GdRu4P12 (Im-3, filled skutterudite) | experimental | magnetic order antiferromagnetic
Co2Cr0.6Fe0.4Al | experimental | magnetic order ferromagnetic
Ba2NiWO6 (perovskite) | experimental | magnetic order antiferromagnetic
PrFe10SiC0.5 (I41/amd, BaCd11 type) | experimental | magnetic order ferromagnetic
CeS (Fm-3m, NaCl type) | experimental | magnetic order antiferromagnetic
Fe7Se8 (NiAs-type) | experimental | magnetic order ferrimagnetic
MnS (β, hexagonal) | experimental | magnetic order antiferromagnetic
AgFe3(SO4)2(OH)6 (R-3m, jarosite, planar q=0 120° structure, k=(0,0,3/2), low temperature) | experimental | magnetic order antiferromagnetic
FeOOH (akaganeite) | experimental | magnetic order antiferromagnetic
URu1.2Re0.8Si2 (I4/mmm, ThCr2Si2 type) | experimental | magnetic order ferromagnetic
NiMn (P4/mmm, L1_0, collinear) | experimental | magnetic order antiferromagnetic
Dy (planar, below helical phase) | experimental | magnetic order ferromagnetic